Experiment gives NiCr2O4 (Fd-3m, spinel, 63Ni tracer, for Ni) an activation energy of diffusion of 2.7 eV.